Measured properties

By experiment, one obtains for SnSe (relative to SnO2, for Sn) an isomer shift of 3.4 mm/s.
By experiment, one obtains for CaFeAlSiO6 (pyroxene, against Fe metal; octahedral Fe3+, for Fe, 298 K) an isomer shift of 0.35 mm/s.